Values from experiment

| compound | magnetic order, measured |
|---|---|
| Ca2FeMnO5 (Pnma, brownmillerite, G-type) | antiferromagnetic |
| ErAl2 (Fd-3m, C15) | ferromagnetic |
| YbPtSb (F-43m, half-Heusler MgAgAs type) | antiferromagnetic |
| Sr0.94Ir0.77O2.68 (orthorhombic perovskite) | antiferromagnetic |
| Mn5Ge3C0.6 (film, 15 K) | ferromagnetic |
| ErCu3Fe4O12 (Pn-3, A-site-ordered quadruple perovskite) | ferrimagnetic |
| V(Cr(CN)6)0.86(H2O)2.8 | ferrimagnetic |
| Pd0.97Ni0.03 | ferromagnetic |
| SmTi2Al20 (Fd-3m, CeCr2Al20 type, q = 0 structure) | antiferromagnetic |
| FeO (wüstite, nonstoichiometric, nominally FeO) | antiferromagnetic |
| TbFeAl (P63/mmc, MgZn2 type) | ferromagnetic |
| ZnCr2O4 (Fd-3m) | antiferromagnetic |
| NaOsO3 (Pnma, orthorhombic perovskite) | antiferromagnetic |
| Sr2MgOsO6 (double perovskite) | antiferromagnetic |
| Gd2Ni7 | ferrimagnetic |
| Rb2CuCl2Br2 | antiferromagnetic |
| CeRuSn2.85 (Sn-deficient CeRuSn3, inferred from susceptibility and magnetisation) | antiferromagnetic |
| Gd82Rh18 (amorphous, melt-spun ribbon) | ferromagnetic |
| FeOOH (γ) | antiferromagnetic |
| CsMnF4 (P4/nmm, TlAlF4-derived layer structure) | ferromagnetic |
| Mn (I-43m, α, non-collinear, below 95 K) | antiferromagnetic |
| Fe2P0.9As0.1 (hexagonal) | ferromagnetic |
| Fe2O3 (R-3c, hematite, below Morin transition; weakly ferromagnetic above it) | antiferromagnetic |
| LaMnO3 (canted) | antiferromagnetic |
| Ce0.1La0.9Ru2Si2 | antiferromagnetic |
| UCu2P2 (P-3m1, CaAl2Si2 type) | ferromagnetic |
| Ho (helical spin order superposed in perpendicular plane) | ferromagnetic |
| Mn0.76Pd0.24 (γ, disordered alloy) | antiferromagnetic |
| Ho0.3Dy0.7Ni2B2C | antiferromagnetic |
| Ni90Cr10 | ferromagnetic |
| LaCrO3 (perovskite) | antiferromagnetic |
| EuTe (type II, MnO-type magnetic structure) | antiferromagnetic |